Experimental results

formula & method & bond length [Å] \\
\hline
Li6BeZrF12 (F_B site of dodecahedron, for Zr-F) & experiment & 2.05 \\
Ba2S3 (I41md, within disulphide ion, for S-S) & experiment & 2.32 \\
USiO4 (I41/amd, coffinite, zircon type, longer 4 of 8 bonds, for U-O) & experiment & 2.43 \\
BaSi2 (P4332, BaSi2-III, SrSi2 type, 3 equal bonds per Si; quenched high-pressure phase at ambient pressure, for Si-Si) & experiment & 2.447 \\
NH4CrO3F (Pnma, orthorhombic, for Cr-F) & experiment & 1.68 \\
Tc (hP2, for Tc-Tc, 298 K) & experiment & 2.707 \\
Sn (form other than diamond structure, for Sn-Sn) & experiment & 3.02 \\
Ti5O9 (P-1, triclinic, mean of Ti(1) octahedron, for Ti-O, 298 K) & experiment & 1.979 \\